The band gap of zinc monoantimonide (0.56 eV) is narrower than that of trizinc diphosphide (1.5 eV).